Experimental results

[measured] N2O (solid, 78 K): density = 1.605 g/cm³
[measured] MoB: density = 8.77 g/cm³
[measured] SiO2 (amorphous, fiber, 298 K): density = 2.19 g/cm³
[measured] ZrSiO4 (zircon, 298 K): density = 4.7 g/cm³
[measured] ZnTe (286 K): density = 5.54 g/cm³
[measured] Ba(La0.5Ta0.5)O3 (perovskite-type): density = 7.033 g/cm³
[measured] Tl2Cu(CO3)2 (P21/c): density = 6.21 g/cm³
[measured] Po: density = 9.098 g/cm³
[measured] Mg2Al3(AlSi5O18) (hi-cordierite, hexagonal, 298 K): density = 2.513 g/cm³
[measured] As2Se3 (amorphous): density = 4.65 g/cm³
[measured] C (graphite, calculated from X-ray cell): density = 2.26 g/cm³
[measured] Ta2N (hexagonal, theoretical (X-ray) density): density = 15.86 g/cm³
[measured] Tb2O3 (monoclinic): density = 8.561 g/cm³
[measured] Mn3Al2Si3O12 (spessartite, 298 K): density = 4.19 g/cm³
[measured] VSi2 (hexagonal): density = 4.71 g/cm³
[measured] K2S4O6: density = 2.29 g/cm³